Band-gap energy
- CeTi₂O₆: 2.7 eV
- La₅Ti₂CuS₅O₇: 1.9 eV